Laboratory data

compound, source, saturation magnetisation [T]
"Mg1.154Mn0.137Fe1.760O4 (ceramic, 8% porosity, 77 K)", lab-measured, 0.196